Laboratory data

[measured] InI3: melting point = 198 °C
[measured] Ca(BO2)2 (orthorhombic): melting point = 1154 °C
[measured] Hf2Be17: melting point = 1860 °C
[measured] PSCl3 (alpha): melting point = -40.8 °C
[measured] Al2O3: melting point = 2040 °C
[measured] Dy (β bcc): melting point = 1412 °C
[measured] Zn (bulk): melting point = 420 °C
[measured] CsB9O14 (α, congruent): melting point = 596 °C
[measured] TiB (orthorhombic, incongruent, peritectic): melting point = 2180 °C
[measured] La2O3 (La2O3 type): melting point = 2315 °C
[measured] Cs3CeCl6 (β): melting point = 800 °C
[measured] KCaCl3 (congruent): melting point = 754 °C
[measured] WO2Cl2 (Immm): melting point = 266 °C
[measured] CeO2 (approximate): melting point = 2600 °C
[measured] OsF5: melting point = 70 °C
[measured] SrBaTi2O6: melting point = 1700 °C
[measured] YCl3: melting point = 720 °C
[measured] FeS: melting point = 1174 °C
[measured] NbF5 (monoclinic): melting point = 75.5 °C
[measured] LaCrO3 (perovskite): melting point = 2510 °C
[measured] LaI2 (I4/mmm, MoSi2 type): melting point = 830 °C
[measured] Ba3Y2Cl12: melting point = 680 °C
[measured] ZrN: melting point = 2952 °C
[measured] ICl (α): melting point = 27.2 °C